Values from experiment

By experiment, one obtains for CaMgSi2O6 (diopside, isothermal, Hill average from single-crystal constants, 298 K) a bulk modulus of 112.36 GPa.
Measurements on Er (hexagonal) yield a bulk modulus of 44.4 GPa.